formula, source, hyperfine field [kOe]
"Ni (dilute implanted F impurity, low-field site, 19% of atoms, for F)", measured, 17.6
"Fe0.9824C0.0176 (martensite, Fe nearest neighbour to octahedral C, for Fe, 298 K)", measured, 274
"NiFeF5(H2O)2 (Fe3+ site, for Fe, 4.2 K)", measured, 508
NiCl2(H2O)6 (for Ni), measured, 46
Co (for Co), measured, 219
"Fe69SnCr10B20 (amorphous, most probable field of distribution, for Fe, 77 K)", measured, 185
"Eu3S4 (extrapolated to 0 K, for Eu, 0 K)", measured, 323
"Fe5Si3 (P63/mcm, D8_8 (Mn5Si3 type), 6g site, for Fe, 4.2 K)", measured, 132
"Fe0.99Os0.01 (for Os, 4.2 K)", measured, 1100
"CrFeO3 (R-3c, corundum, for Fe, 77 K)", measured, 512
"Ni1.2Fe1.7Sb0.1O4 (Sb substituted in nickel ferrite; field sign negative, for Sb, 100 K)", measured, 311